Measured properties

Y(NO3)3(H2O)6 by measurement -> melting point 88 °C
H3PO4(H2O)0.5 by measurement -> melting point 29.25 °C